When CaF2 (fluorite, polarised along [001], along [110], 298 K) is measured, the transverse speed of sound is 3.3 km/s.
Researchers measured Mn1.65Fe1.305Mg0.006Ca0.039Al2Si3O12 (Ia-3d, garnet, along [100]) and found that its transverse speed of sound is 4.74 km/s.
When Si is measured, the transverse speed of sound is 5.41 km/s.
When MgO (Fm-3m, rock salt, Hill average of single-crystal constants, 293 K) is measured, the transverse speed of sound is 6.04 km/s.
When BaSO4 (barite, isotropic polycrystalline average) is measured, the transverse speed of sound is 2.27 km/s.
When CrCoNi (polycrystal, fcc) is measured, the transverse speed of sound is 3.181 km/s.
When ZnO (film, textured film, density 12% below crystal) is measured, the transverse speed of sound is 2.6 km/s.
When TlBr (cubic, polarised along [1-10], along [110], 298 K) is measured, the transverse speed of sound is 1.28 km/s.